As measured, Nb0.765Sn0.235 (calorimetric, 0 K) is found to have a Debye temperature of 262 K.